Laboratory data

As measured, HgI2 is found to have a formation enthalpy of -24.3 kcal/mol.

Ta2N (hexagonal close-packed, 298 K) was studied experimentally, and its formation enthalpy equals -64 kcal/mol.

Ag2CO3 (298 K) was studied experimentally, and its formation enthalpy equals -121 kcal/mol.

As measured, CrCl2 (298 K) is found to have a formation enthalpy of -94.5 kcal/mol.